Experimental results

Experiment gives VN (298.15 K) a formation enthalpy of -217 kJ/mol.